Experiments find that Pb has an elastic constant C11 of 50 GPa. Experiment gives SiO2 (α-quartz, constant electric field, 298 K) an elastic constant C11 of 87 GPa. Experiment gives SrO (cubic, 300 K) an elastic constant C11 of 160 GPa. Experiments find that Y (hexagonal, 75 K) has an elastic constant C11 of 83 GPa. Experiments find that Be has an elastic constant C11 of 292 GPa. Experiment gives Ta (Im-3m, bcc) an elastic constant C11 of 261 GPa. Experiments find that Mo (Im-3m, bcc (A2)) has an elastic constant C11 of 469 GPa. Experiments find that CsI (Pm-3m, CsCl type, 286 K) has an elastic constant C11 of 25 GPa. Experiment gives Ge (298 K) an elastic constant C11 of 128 GPa. Experiments find that Be (hexagonal, 150 K) has an elastic constant C11 of 299 GPa. Experiments find that Cu3Au (fcc, ordered) has an elastic constant C11 of 191 GPa. Experiment gives GaP (300 K) an elastic constant C11 of 138 GPa. Experiments find that Sc (P63/mmc, α, hexagonal close-packed, adiabatic, 293 K) has an elastic constant C11 of 99 GPa. Experiments find that SiO2 (quartz) has an elastic constant C11 of 85 GPa. Experiments find that ZnO has an elastic constant C11 of 209 GPa. Experiment gives Mo (cubic, 273 K) an elastic constant C11 of 464 GPa.